Laboratory data

As measured, MgSiO3 (enstatite, 298 K) is found to have an elastic constant C13 of 54 GPa.